- Mn (Im-3m, δ, bcc, above 1138 C): unit cell (measured) a = 3.08 Å
- ZnSeO3(H2O)2 (monoclinic): unit cell (measured) a = 6.45 Å, b = 8.8 Å, c = 7.65 Å
- TbB4 (tetragonal MB4 type, 298 K): unit cell (measured) a = 7.119 Å, c = 4.029 Å
- DyB6O9(OH)3 (R3c): unit cell (measured) a = 8.389 Å, c = 20.669 Å
- Cu(UO2)2(AsO4)2(H2O)8 (P4/nmm, metazeunerite): unit cell (measured) a = 7.13 Å, c = 8.83 Å
- Mg3Si2O5(OH)4 (orthochrysotile 2Orcl): unit cell (measured) c = 14.64 Å
- TiS2 (P-3m1, CdI2 type): unit cell (measured) a = 3.41 Å
- NaLuO2 (R-3m, α-NaFeO2 type): unit cell (measured) a = 3.32 Å, c = 16.52 Å
- CuHg2S2Cl (tetragonal): unit cell (measured) a = 26.444 Å, c = 4.092 Å
- NpAs: unit cell (measured) a = 5.83 Å
- Ti (BCC, above 882 C): unit cell (measured) a = 3.32 Å
- AlP (F-43m, zincblende): unit cell (measured) a = 5.465 Å
- Al5Fe2 (orthorhombic, 27.5-29 at% Fe): unit cell (measured) a = 7.675 Å, b = 6.403 Å, c = 4.203 Å
- Ta0.65Rh0.35 (P42/mnm, σ): unit cell (measured) a = 9.822 Å, c = 5.102 Å
- Sr (bcc, 887 K): unit cell (measured) a = 4.85 Å
- RbO2 (I4/mmm, C11, CaC2 type): unit cell (measured) c = 7 Å
- SmCo3B2 (P6/mmm, 298 K): unit cell (measured) c = 2.995 Å
- PuNi5 (P6/mmm, CaZn5 type): unit cell (measured) a = 4.875 Å, c = 3.97 Å
- (NH4)2Mn(SO4)2(H2O)6 (Tutton salt, monoclinic): unit cell (measured) b = 12.742 Å
- Hf2Ge (I4/mcm, CuAl2 type): unit cell (measured) a = 6.58 Å, c = 5.37 Å
- Nb0.755Al0.245 (Pm-3n, A15): unit cell (measured) a = 5.184 Å
- Fe0.946O (wüstite): unit cell (measured) a = 4.307 Å
- Zn2In2S5 (hexagonal, polytype VI_a): unit cell (measured) c = 92.55 Å
- Ca3Ga2P4 (monoclinic, 200 K): unit cell (measured) a = 12.623 Å, b = 9.87 Å, c = 6.444 Å